Reported measurements

composition, source, melting point [K]
SnBr4 (crystal II), experimental, 303
"Sb2S3 (black, orthorhombic)", experimental, 823
Si (amorphous), experimental, 1400
Be (beta (bcc)), experimental, 1560
"CuI (F-43m, sphalerite)", experimental, 878
"TiCl4 (polycrystal, triple point)", experimental, 249.05
"SbI3 (R-3, BiI3 type)", experimental, 444
PbK2P2O7 (high-temperature form), experimental, 920
NaClO4, experimental, 750
Mn (SOL-D), experimental, 1517
B2H6, experimental, 108.3
"Pm2O3 (X-type cubic, recommended value)", experimental, 2593
Lu (hcp), experimental, 1925
Zn (A3), experimental, 692
"NiAl3 (incongruent, peritectic)", experimental, 1127
IBr (Cmc21), experimental, 314
Ga (lower limit of tabulated liquid range), experimental, 303
Cr, experimental, 2161
NaSc(BH4)4 (powder), experimental, 410
TeF6, experimental, 235
BaBr2, experimental, 1130
"H2O (ice, ice point, air-saturated water)", experimental, 273.15
"Ru2Ge3 (high-temperature modification, incongruent, peritectic)", experimental, 1770
"As (grey α, under pressure, sublimes at lower temperature)", experimental, 1089